Experimental results

[measured] MgCl2(H2O)6 (298 K): formation enthalpy = -596.4 kcal/mol
[measured] Mn(OH)2 (298 K): formation enthalpy = -166.8 kcal/mol
[measured] Ag2MoO4 (298 K): formation enthalpy = -206.6 kcal/mol
[measured] Na2HPO3 (298 K): formation enthalpy = -336.8 kcal/mol
[measured] TbO1.72 (rhombohedral, 298 K): formation enthalpy = -223.3 kcal/mol
[measured] OsO4 (yellow, 298 K): formation enthalpy = -94.2 kcal/mol
[measured] FeAl2O4 (298 K): formation enthalpy = -470 kcal/mol
[measured] Ra(IO3)2 (298 K): formation enthalpy = -245.4 kcal/mol
[measured] AlBr3: formation enthalpy = -121.95 kcal/mol
[measured] BeSO4 (α, tetragonal, 298 K): formation enthalpy = -288.05 kcal/mol
[measured] BaO2 (298 K): formation enthalpy = -142 kcal/mol
[measured] Na2B4O7 (298 K): formation enthalpy = -783 kcal/mol
[measured] LiI (298 K): formation enthalpy = -65.07 kcal/mol
[measured] TaCl4 (298 K): formation enthalpy = -168.8 kcal/mol
[measured] Li2C2 (orthorhombic): formation enthalpy = -14.2 kcal/mol
[measured] Sb (amorphous, IV, explosive, relative to crystalline Sb III, 298 K): formation enthalpy = 2.54 kcal/mol
[measured] UN (298 K): formation enthalpy = -70 kcal/mol
[measured] UO3 (γ, 298 K): formation enthalpy = -292.4 kcal/mol
[measured] H3PO2 (relative to white phosphorus): formation enthalpy = -144.5 kcal/mol
[measured] MoS2 (298 K): formation enthalpy = -65.8 kcal/mol
[measured] HgBr2 (298 K): formation enthalpy = -40.6 kcal/mol
[measured] ZnS (F-43m, zinc blende, 298 K): formation enthalpy = -49.2 kcal/mol
[measured] IrO2 (298 K): formation enthalpy = -57.4 kcal/mol
[measured] HfB2 (P6/mmm, C32, hexagonal): formation enthalpy = -74.2 kcal/mol